Values from experiment

According to lab measurements, CuH (298 K) has a pressure derivative of the bulk modulus of 2.7.

According to lab measurements, P (powder, rhombohedral, high-pressure phase, extrapolated to zero pressure) has a pressure derivative of the bulk modulus of 3.

According to lab measurements, Pb (298 K) has a pressure derivative of the bulk modulus of 5.5.

In the laboratory, In2O3 (cubic) shows a pressure derivative of the bulk modulus of 5.15.

According to lab measurements, Fe (polycrystal) has a pressure derivative of the bulk modulus of 4.

According to lab measurements, CaO (Fm-3m, lime, 298 K) has a pressure derivative of the bulk modulus of 4.2.

In the laboratory, Sn shows a pressure derivative of the bulk modulus of 4.9.

In the laboratory, NaCl (isothermal, linear fit 0-10 kbar, 300 K) shows a pressure derivative of the bulk modulus of 4.999.

In the laboratory, NiO (bunsenite, bulk modulus fixed from ultrasonics) shows a pressure derivative of the bulk modulus of 5.

According to lab measurements, BaTe (6-coordinate) has a pressure derivative of the bulk modulus of 7.4.

In the laboratory, KMgF3 (Pm-3m, perovskite, adiabatic modulus, 298 K) shows a pressure derivative of the bulk modulus of 5.01.

According to lab measurements, GeO2 (P42/mnm, rutile) has a pressure derivative of the bulk modulus of 6.16.

In the laboratory, Mg2SiO4 (olivine, isothermal) shows a pressure derivative of the bulk modulus of 5.

In the laboratory, Se (isothermal, crystalline, 298 K) shows a pressure derivative of the bulk modulus of 5.828.

According to lab measurements, Fe (α (bcc)) has a pressure derivative of the bulk modulus of 5.5.

According to lab measurements, C60 (fcc, fitted with B(0) = 11.6 GPa, 298 K) has a pressure derivative of the bulk modulus of 6.9.

In the laboratory, TiB2 shows a pressure derivative of the bulk modulus of 2.2.

According to lab measurements, SiO2 (P41212, α-cristobalite (cristobalite I)) has a pressure derivative of the bulk modulus of 9.

According to lab measurements, SiC (moissonite) has a pressure derivative of the bulk modulus of 4.1.

In the laboratory, NaCl (isothermal, corrected from adiabatic, 298 K) shows a pressure derivative of the bulk modulus of 5.35.

According to lab measurements, MgAl2O4 has a pressure derivative of the bulk modulus of 4.4.

In the laboratory, RbBr (Pm-3m, CsCl structure, high-pressure phase, equation-of-state fit extrapolated to zero pressure) shows a pressure derivative of the bulk modulus of 5.67.

In the laboratory, Fe (Im-3m, α, bcc, adiabatic) shows a pressure derivative of the bulk modulus of 5.29.

According to lab measurements, CO2 (ice) has a pressure derivative of the bulk modulus of 7.8.

In the laboratory, UOSe shows a pressure derivative of the bulk modulus of 1.8.

In the laboratory, Al2O3 (R-3c, corundum type, ruby, 0.05 mol% Cr, 300 K) shows a pressure derivative of the bulk modulus of 4.3.

According to lab measurements, AlOOH (powder, diaspore, Birch equation fit to 65 GPa, 298 K) has a pressure derivative of the bulk modulus of 4.4.

In the laboratory, Mg2SiO4 (Pnma, forsterite (olivine), isothermal, with K = 123 GPa, to 14.9 GPa, 300 K) shows a pressure derivative of the bulk modulus of 4.3.

In the laboratory, Au (Vinet fit, 300 K) shows a pressure derivative of the bulk modulus of 5.9.

According to lab measurements, NaAlSi2O6 (C2/c, jadeite) has a pressure derivative of the bulk modulus of 4.4.

In the laboratory, KF (298 K) shows a pressure derivative of the bulk modulus of 5.

In the laboratory, BAs shows a pressure derivative of the bulk modulus of 3.9.